Measurements on ZnO (P63mc, at 400 nm, wurtzite, in the basal plane) yield a refractive index of 2.22.

By experiment, one obtains for PbU4O13(H2O)4 (at 589 nm, fourmarierite, least principal value) a refractive index of 1.863.

By experiment, one obtains for SiO2 (amorphous, at 111957 nm) a refractive index of 1.9618.

By experiment, one obtains for Al2Si2O5(OH)4 (powder, kaolinite, pigment, single average value) a refractive index of 1.56.

By experiment, one obtains for NdOF (at 589 nm) a refractive index of 1.82.

Measurements on SiO2 (at 1000 nm, quartz, wavelength approximate) yield a refractive index of 1.54.

Measurements on NaCl (at 10000 nm, cubic) yield a refractive index of 1.4947.

By experiment, one obtains for H2O (at 690.7 nm, ice, hexagonal, in the basal plane, 268.65 to 272.15 K) a refractive index of 1.3066.

By experiment, one obtains for NaFe3(PO4)2(OH)4(H2O)2 (P41, at 589 nm, avelinoite, in the basal plane) a refractive index of 1.803.

By experiment, one obtains for SiC (average) a refractive index of 2.68.

Measurements on SrSO4 (at 589 nm, celestite, single value for anisotropic crystal) yield a refractive index of 1.62.

Measurements on TlBr0.457I0.543 (at 690.7 nm, 318 K) yield a refractive index of 2.5298.

Measurements on CaB2O4(H2O) (at 589 nm, korzhinskite, single value) yield a refractive index of 1.647.

Measurements on CaCu(UO2)(PO4)2(H2O)4 (C2/m, at 589 nm, ulrichite, least principal value) yield a refractive index of 1.622.

By experiment, one obtains for SiO2 (at 589 nm, low-tridymite, synthetic, middle principal value) a refractive index of 1.469.

By experiment, one obtains for HCa2Fe2(SiO3)5 (at 589 nm, middle principal value) a refractive index of 1.731.